Reported measurements

Cr1.75CuRh0.25Se4 (spinel) by measurement -> Curie temperature 425 K
SmFe10SiC0.5 by measurement -> Curie temperature 460 K